Values from experiment

| composition | Pockels coefficient [pm/V], lab-measured |
|---|---|
| LiTaO3 (at 633 nm, r33, high frequency (radio frequency or higher)) | 33 |
| LiIO3 (largest reported component) | 6.4 |
| Ba2NaNb5O15 (at 633 nm, orthorhombic, r33, high frequency (clamped)) | 29 |
| LiTaO3 (at 630 nm, r13) | 7 |
| LiTaO3 (r33, unclamped, 298 K) | 33 |
| LiTaO3 (r42 = r51) | 20 |
| InP (F-43m, at 1350 nm, zincblende, r41, unclamped (constant stress)) | -1.3 |
| NH4H2PO4 (at 546 nm, tetragonal (-42m), r41, unclamped) | 24.5 |
| Ba2NaNb5O15 (r13, unclamped) | 15 |
| LiTaO3 (at 600 nm, r33) | 35.8 |
| RbH2AsO4 (r63) | 13 |
| InP | 1.45 |
| Ba3(B3O6)2 (at 633 nm, β, r222 (r22), unclamped, 293 K) | -2.41 |
| KH2PO4 (at 546 nm, r41, unclamped, 298 K) | 8.8 |
| CdS (at 1150 nm, hexagonal 6mm, r33) | 3.2 |
| ZnS (cubic, -43m, r41, clamped) | -2 |